Experimental results

NiS by measurement -> Néel temperature 208 K
DyBa2Cu3O6.9 (Dy moment ordering, superconducting, oxygen content approximate) by measurement -> Néel temperature 0.9 K
Tm (onset of axial wave order) by measurement -> Néel temperature 56 K
DySe (Fm-3m, rocksalt) by measurement -> Néel temperature 35 K
PrMnO3 (Pnma, orthorhombic) by measurement -> Néel temperature 91 K
BaFe2As2 (approximate, accompanies tetragonal-orthorhombic transition) by measurement -> Néel temperature 140 K
CeOs2Al10 by measurement -> Néel temperature 28.5 K
DyFeO3 (orthoferrite) by measurement -> Néel temperature 650 K
GdIr2Si2 by measurement -> Néel temperature 81 K
YBa2Cu3O6.05 (approximate) by measurement -> Néel temperature 410 K
DyCrO4 (I41/a, powder, scheelite) by measurement -> Néel temperature 19 K
GdAlO3 (perovskite type) by measurement -> Néel temperature 4 K
Mn3Zn0.93N (antiperovskite, approximate, first-order transition) by measurement -> Néel temperature 185 K
Fe2O3 (α) by measurement -> Néel temperature 950 K
Fe1.56Rh0.44O3 by measurement -> Néel temperature 805 K
Mn0.9Fe0.1Si (P213, B20, helimagnetic ordering) by measurement -> Néel temperature 6.8 K
Ag2NiInF7 by measurement -> Néel temperature 18 K
ZnFe2O4 (spinel) by measurement -> Néel temperature 13 K
NdCr3(BO3)4 by measurement -> Néel temperature 8 K
Fe2SiO4 by measurement -> Néel temperature 65 K
Sr2LuRuO6 (double perovskite) by measurement -> Néel temperature 30 K
CeB2C2 by measurement -> Néel temperature 7 K
ErRh2Si2 by measurement -> Néel temperature 12.8 K
Mn0.75Zn0.25F2 by measurement -> Néel temperature 46.2 K
Mn1.9Fe0.1O3 by measurement -> Néel temperature 65 K
Mn0.95Fe0.05TiNdO5 (Pbam) by measurement -> Néel temperature 16.2 K
MnSb2O6 (powder, stable phase) by measurement -> Néel temperature 12 K
LiDyF4 (I41/a, scheelite) by measurement -> Néel temperature 0.62 K
NdRu2Si2 (tetragonal, to incommensurate modulated phase, ferromagnetic below 10 K) by measurement -> Néel temperature 24 K
HoAu2 (I4/mmm) by measurement -> Néel temperature 9 K
URu2Si2 (tetragonal, approximate onset of magnetic Bragg reflection, good-quality sample) by measurement -> Néel temperature 17 K
CeIn3 by measurement -> Néel temperature 10 K